Experimental results

Experiments find that CuS (P63/mmc, covellite, for Cu-S) has a bond length of 2.191 Å.
Experiment gives Li2Si (C2/m, for Si-Si) a bond length of 2.372 Å.
Experiment gives Sc7Cl12 (shorter of two distances in Sc6Cl12 cluster, for Sc-Sc) a bond length of 3.204 Å.
Experiments find that Ni66Y33 (amorphous, shorter of two subshells, for Ni-Ni) has a bond length of 2.4 Å.
Experiments find that Th(NO3)4(H2O)5 (water 1, H1, for O-H) has a bond length of 0.95 Å.
Experiments find that VO2 (mean over VO6 octahedron, below the phase transition, for V-O) has a bond length of 1.937 Å.
Experiments find that RbI (Fm-3m, NaCl type, for Rb-I) has a bond length of 3.66 Å.
Experiments find that Co2O3 (R-3c, corundum, low-spin Co, shorter of two distances, for Co-O) has a bond length of 1.88 Å.
Experiments find that TbAs (Fm-3m, NaCl type (B1), for Tb-As) has a bond length of 2.908 Å.
Experiment gives RbN3 (I4/mcm, for Rb-N) a bond length of 3.1 Å.
Experiment gives BaBiO3 (C2/m, type 1 polymorph, monoclinic I2/m, Bi2-O2 bond, for Bi-O, 298 K) a bond length of 2.14 Å.
Experiments find that NaMnHP2O7 (shortest P-O distance, for P-O) has a bond length of 1.49 Å.